- Nd0.6Y0.4MnO3 (polycrystal): Néel temperature (experimental) 55 K
- Ba(Fe0.5Al0.5)2O4: Néel temperature (experimental) 230 K
- NdMn12 (I4/mmm, ThMn12 type): Néel temperature (experimental) 135 K
- BaVF5 (weak ferromagnetic component): Néel temperature (experimental) 20 K
- NdRh4B4 (P42/nmc, CeCo4B4 type, upper of two magnetic transitions, sample with RhB and NdRh6B4 impurity phases): Néel temperature (experimental) 1.31 K
- HoMnO3 (P63cm, hexagonal): Néel temperature (experimental) 76 K
- CuO (monoclinic, bulk): Néel temperature (experimental) 230 K
- HoMn2H2 (C14-derived, approximate): Néel temperature (experimental) 218 K